Values from experiment

compound, source, refractive index
Y2O3 (at 5000 nm), experimental, 1.839
"SiO2 (amorphous, film, sol-gel coating)", experimental, 1.455
"AlBeSiO4(OH) (at 589 nm, euclase, least principal value)", experimental, 1.652
BaTiO3 (perovskite), experimental, 2.4
"BaMgF4 (at 532 nm, least principal value, 298 K)", experimental, 1.4508
KH2AsO4 (in the basal plane), experimental, 1.57
"Na0.02Ca0.98Al1.98Si2.02O8 (at 589 nm, plagioclase, natural, unheated, middle principal value)", experimental, 1.5833
"TiO2 (rutile, average index)", experimental, 2.71
"Sr0.6Ba0.4Nb2O6 (at 633 nm, in the basal plane)", experimental, 2.3116
"Ca3PbZn4(SiO4)4 (P21/m, at 589 nm, esperite, greatest principal value)", experimental, 1.774
"SiO2 (amorphous, at 694.3 nm, fused quartz)", experimental, 1.455
"Al2Si2O5(OH)4 (P-1, at 589 nm, kaolinite, least principal value)", experimental, 1.556
"MgF2 (P42/mnm, at 589 nm, sellaite, in the basal plane)", experimental, 1.379
"MgO (at 361.17 nm, 296.45 K)", experimental, 1.7732
"Si3N4 (amorphous, film, at 630 nm, LPCVD film)", experimental, 2.01
Au (at 1000 nm), experimental, 0.18
"ThO2 (film, at 546 nm, 71.3 nm film, graded-index model with dispersion formula)", experimental, 1.791
"YVO4 (I41/amd, at 589 nm, wakefieldite, synthetic, in the basal plane)", experimental, 2
"MnFe2(PO4)2(OH)2(H2O)4 (P21/c, at 589 nm, earlshannonite, least principal value)", experimental, 1.696
"TiO2 (P42/mnm, rutile, along c)", experimental, 2.709
"LiNbO3 (at 632.82 nm, congruently melting composition, along c, 293 K)", experimental, 2.2024
"P (at 589 nm, yellow, 298 K)", experimental, 2.1442
"K3Li2Nb5O15 (at 632.8 nm, along c, 303 K)", experimental, 2.163
"Al2O3 (R-3c, corundum, ruby, lightly Cr-doped, in the basal plane)", experimental, 1.763
"CsClO4 (at 589 nm, least principal value, 298 K)", experimental, 1.4752
"LiF (at 589.3 nm, 294 K)", experimental, 1.3921
"SiO2 (amorphous, at 587.6 nm, vitreous silica, type III silica, 73 K)", experimental, 1.457
"Li2CaAl4(PO4)4(OH)4 (at 589 nm, bertossaite, middle principal value)", experimental, 1.636
"MgAl2(PO4)2(OH)2(H2O)8 (at 589 nm, gordonite, middle principal value)", experimental, 1.543
"Mg1.86Fe0.14SiO4 (Pnma, at 589 nm, olivine, least principal value)", experimental, 1.65
"SiO2 (amorphous, quartz glass)", experimental, 1.45
"FePO4 (Pnma, at 589 nm, heterosite, natural mineral, may contain Mn, middle principal value)", experimental, 1.89